Reported measurements

formula	unit cell (lab-measured)
RuPAs (loellingite, 298 K)	a = 5.26 Å, b = 6.04 Å, c = 2.92 Å
Ca0.99Eu0.01AlSiN3 (powder)	a = 9.782 Å, b = 5.651 Å, c = 5.059 Å
GeBi4Te7 (trigonal)	a = 4.356 Å, c = 23.928 Å
HoFe2O4 (R-3m, (1,1)-type)	a = 3.518 Å
Ni50Mn25Ga19Fe6 (7M martensite, as-prepared microwire, 298 K)	a = 6.159 Å, b = 5.755 Å, c = 5.507 Å
MnAlGe (P4/nmm, Cu2Sb type)	c = 5.93 Å
Cu3Pt2Zn5 (P4/mmm, powder, Cu3Pt2Zn5 type)	a = 3.77 Å, c = 38.5 Å
(Ba0.3Sr0.2La0.5)2In2O5 (Pm-3m, ceramic, cubic perovskite, oxygen content 5+delta)	a = 4.14 Å
Co5Ge7 (tetragonal)	a = 7.641 Å, c = 5.814 Å
UO2.37 (monoclinic, synthesised at 30-40 kbar)	a = 5.378 Å, b = 5.559 Å, c = 5.378 Å
Al(OH)3 (P-3m1, bayerite)	a = 5.047 Å, c = 4.73 Å
Si (Fd-3m, diamond, under vacuum, float-zone, dislocation-free, 298 K)	a = 5.431 Å